Experimental results

| compound | unit cell, experimental |
|---|---|
| TaAl3 (tetragonal) | c = 8.536 Å |
| YBa2Cu3O7 (film, oxygen content 7-δ, δ not stated; unirradiated epitaxial film) | c = 11.685 Å |
| SrYb2S4 (CaFe2O4 type) | a = 11.76 Å, b = 14.13 Å, c = 3.9 Å |
| HoCo0.48Ge2 (CeNiSi2 type) | a = 4.094 Å, b = 15.95 Å, c = 4.009 Å |
| HoFeAsO0.9F0.1 (P4/nmm, ZrCuSiAs type, F content approximate) | a = 3.83 Å, c = 8.27 Å |
| LiCN (orthorhombic) | a = 6.52 Å, b = 8.73 Å, c = 3.73 Å |
| Co(OH)1.5Br0.5 (P-3m1, CdI2 type (C6)) | a = 3.24 Å, c = 5.92 Å |
| NaNiO2 (R-3m, CsCl2I type, high-temperature form, stable above 220 C) | a = 2.96 Å |
| Ag2HgSnSe4 (orthorhombic, large-cell end of homogeneity region, slightly off stoichiometry) | a = 8.502 Å, b = 7.362 Å, c = 7.007 Å |
| UO3 (ϑ, hexagonal) | a = 10.18 Å, c = 17.287 Å |
| HBr (II, cubic, 115 K) | a = 5.785 Å |
| Mg (hP2, 298 K) | a = 3.209 Å, c = 5.211 Å |
| AgCd (Pm-3m, CsCl type) | a = 3.32 Å |
| Re0.83Hf0.17 (I-43m, chi, α-Mn type (A12), composition approximate) | a = 9.713 Å |
| Sn (α) | a = 6.46 Å |
| LiNd9(SiO4)6O2 (P63/m, powder, apatite) | a = 9.529 Å, c = 6.994 Å |